formula, source, Schottky barrier for electrons [eV]
"ZnS (n-type; average where reported values spread, with Pt, 300 K)", experimental, 1.84
"Si (n-type Si, with NiSi)", experimental, 0.67
"SiC (P63mc, film, (000-1) face, 6H, n-type epilayer, off-oriented C face, ideality factor 1.08-1.21, with Au, 298 K)", experimental, 1.5
"GaAs ((100) face, n-type, clean surface, with Cr)", experimental, 0.81
"Ga2O3 ((010) face, β, with Pd, 300 K)", experimental, 1.28
"Si ((111) face, epitaxial MBE silicide film, Si-deficient ErSi2-x, with ErSi2, 77 K)", experimental, 0.29
"GaAs (n-type; average where reported values spread, with Co, 300 K)", experimental, 0.86
"ZnS (vacuum-cleaved, with Au)", experimental, 2